Experimental results

formula & method & diffusion prefactor D0 [cm²/s] \\
\hline
NaAlSi3O8 (plagioclase, in air, for Li, along perpendicular to [010]) & experiment & 1.58 \\
Ni (for N, 423 to 773 K) & experiment & 3e-06 \\
Fe0.82V0.18 (polycrystal, paramagnetic, for V, 1153 to 1473 K) & experiment & 3.9 \\
Al (Fm-3m, fcc, for Al) & experiment & 2.3 \\
Ge (for Be, 900 to 1200 K) & experiment & 0.5 \\
KCl (for Pb) & experiment & 0.001 \\
PbTe (Fm-3m, rock-salt, for Sn, 773 to 1073 K) & experiment & 0.031 \\
Mg2SiO4 (forsterite, Fe-Mg interdiffusion, for Fe, along c, 1173 to 1373 K) & experiment & 0.0041 \\
Si (apparent diffusivity, unlimited vacancy supply, interstitial-limited, for Au) & experiment & 0.0178 \\
Zr (α, for Cu, along c, 888 to 1132 K) & experiment & 0.25 \\
Ge (intrinsic, for Ge) & experiment & 13.6 \\
NaCl (for Cl, 903 to 1073 K) & experiment & 110 \\
Nb (bcc, dilute solution, for N) & experiment & 0.009 \\
Fe2Ti (polycrystal, for Fe, 1123 to 1373 K) & experiment & 11.7 \\
Re (chemical diffusion, for N, 1573 to 2173 K) & experiment & 0.14 \\
AgCl (for Ag, 423 to 623 K) & experiment & 1.46 \\
Fe (Fm-3m, γ, for Fe, 1183 to 1663 K) & experiment & 0.62 \\
CaMgSi2O6 (diopside, for Sr, along a) & experiment & 6.4 \\
Zr (polycrystal, β, for Zr, 1173 to 1473 K) & experiment & 0.04 \\
CaTiSiO5 (titanite, approximate, for He) & experiment & 60 \\
Fe (for Zn, 1072 to 1169 K) & experiment & 60 \\
Ag0.864Cd0.136 (for Ag, 773 to 1173 K) & experiment & 0.23 \\
Fe (Fm-3m, γ, for H, 1223 to 1664 K) & experiment & 0.0067 \\
Au (first term of two-exponential fit, for Au, 603 to 1333 K) & experiment & 0.025 \\